Measured properties

| formula | melting point [°C], experimental |
|---|---|
| Mg2Sn (cubic) | 778 |
| Na2S2O3(H2O)5 (slightly incongruent) | 49 |
| P (black) | 610 |
| Al6Si2O13 (mullite, approximate) | 1850 |
| Mg2Si | 1102 |
| K2HfCl6 (congruent) | 802 |
| Rn | -71 |
| Mn(GaCl4)2 (incongruent, approximate) | 210 |
| MgO (polycrystal, hot-pressed) | 2800 |
| Mg2Ge (cubic) | 1115 |
| LaS (cubic) | 2300 |
| Al2O3 (corundum) | 2051 |
| ZnS | 1900 |
| K2O2 | 490 |
| CdS (congruent melting point) | 1475 |
| PuBe13 | 1600 |
| Zn2SiO4 (rhombohedral) | 1510 |
| Ca2GeO4 (congruent) | 1900 |
| BaB8O13 (orthorhombic) | 889 |
| Pd2Be (incongruent) | 1090 |
| LiAlO2 (γ, congruent, approximate) | 1700 |
| TiB2 (polycrystal, purity > 98%) | 3160 |
| BiI3 (hexagonal) | 408.6 |
| AsCl3 | -18 |